Experimental results

| formula | melting point [°C], lab-measured |
|---|---|
| Hg(ClO4)2(H2O)6 | 34 |